Reported measurements

As (α (metallic, rhombohedral)) | measured | heat capacity 25.7 J/(mol K)
Pb (average specific heat of solid) | measured | heat capacity 26.9 J/(mol K)
Cu (fcc, 293 K) | measured | heat capacity 24.5 J/(mol K)
Be | measured | heat capacity 15 J/(mol K)
PbSO4 (298 K) | measured | heat capacity 104.2 J/(mol K)
NaH (298 K) | measured | heat capacity 36.39 J/(mol K)
CuGa2O4 (298 K) | measured | heat capacity 135.03 J/(mol K)
SiC (β, 293 K) | measured | heat capacity 28.54 J/(mol K)
KIO3 (P21/m, monoclinic, 298 K) | measured | heat capacity 106.4 J/(mol K)
Sb (mean over range, 290 to 373 K) | measured | heat capacity 25.6 J/(mol K)
Te (mean over temperature range, 288 to 373 K) | measured | heat capacity 25.5 J/(mol K)
Al2O3 (α (sapphire)) | measured | heat capacity 77 J/(mol K)
Cs (Im-3m, bcc, 298.15 K) | measured | heat capacity 31 J/(mol K)
Ir (fcc, 298 K) | measured | heat capacity 25.2 J/(mol K)
Tl (300 K) | measured | heat capacity 27.2 J/(mol K)
Na2CO3 (318 K) | measured | heat capacity 113 J/(mol K)
Re (P63/mmc, hcp, 293 K) | measured | heat capacity 25.73 J/(mol K)
CoO (298 K) | measured | heat capacity 52.71 J/(mol K)
ThS2 | measured | heat capacity 70.5 J/(mol K)
LiBr (298.15 K) | measured | heat capacity 48.94 J/(mol K)
SiO2 (tridymite, 294.9 K) | measured | heat capacity 44.46 J/(mol K)
CeO2 (cubic) | measured | heat capacity 62.1 J/(mol K)
Mo (bcc, 293 K) | measured | heat capacity 24.5 J/(mol K)
MgF2 (polycrystal, 298 K) | measured | heat capacity 60 J/(mol K)
SnS (298 K) | measured | heat capacity 49.3 J/(mol K)
Al (298 K) | measured | heat capacity 25 J/(mol K)
S (rhombic, 300 K) | measured | heat capacity 23.5 J/(mol K)
B2O3 (crystalline, 298.15 K) | measured | heat capacity 62.761 J/(mol K)
GeO2 (P42/mnm, rutile, 293 K) | measured | heat capacity 50.4 J/(mol K)
Zn (293 K) | measured | heat capacity 25.3 J/(mol K)
Se (amorphous, mean over range, 291 to 311 K) | measured | heat capacity 31.4 J/(mol K)
Fe (Im-3m, bcc, 293 K) | measured | heat capacity 24.8 J/(mol K)